Values from experiment

composition & method & saturation moment per atom [μB] \\
\hline
Eu8Ga16Ge30 (Pm-3n, type-I clathrate) & experiment & 1 \\